Laboratory data

By experiment, one obtains for Ag2GeS3 (amorphous, glass, for Ag) an activation energy of ionic conduction of 0.33 eV.

Measurements on Pb0.75Bi0.25F2.25 (β-PbF2 type (fluorite), 0.75PbF2-0.25BiF3 solid solution, below Faraday transition, for F) yield an activation energy of ionic conduction of 0.4 eV.

Measurements on CsCl (Fm-3m, high-temperature NaCl structure, 742 to 853 K) yield an activation energy of ionic conduction of 0.95 eV.

Measurements on Li3Nd3Te2O12 (garnet, for Li) yield an activation energy of ionic conduction of 1.22 eV.

By experiment, one obtains for Li2Sn2S5 (for Li) an activation energy of ionic conduction of 0.17 eV.

By experiment, one obtains for PbI2 (low-temperature term of two-exponential fit, 423 to 648 K) an activation energy of ionic conduction of 0.4059 eV.

Measurements on La2O3 (1273 to 1573 K) yield an activation energy of ionic conduction of 1.94 eV.

By experiment, one obtains for LaF3 (near room temperature, for F) an activation energy of ionic conduction of 0.43 eV.